Laboratory data

[measured] HSbTeO6(H2O) (protonic conduction, ion-exchanged material, for H): activation energy of ionic conduction = 0.44 eV
[measured] KI (intrinsic): activation energy of ionic conduction = 1.77 eV
[measured] LiNbO3 (protonic, Li/Nb = 0.99, Fe-doped, for H): activation energy of ionic conduction = 0.95 eV
[measured] (ZrO2)0.92(Y2O3)0.08 (ceramic, grain conductivity, from sigma*T, migration enthalpy, for O, 923 to 1273 K): activation energy of ionic conduction = 0.78 eV
[measured] AgBr (523 to 692 K): activation energy of ionic conduction = 0.95049 eV
[measured] Li2SO4 (polycrystal, 848 to 1073 K): activation energy of ionic conduction = 0.36 eV
[measured] AgI (α, superionic phase, above 147 C, for Ag): activation energy of ionic conduction = 0.05 eV
[measured] KI (intrinsic, for I): activation energy of ionic conduction = 2.28 eV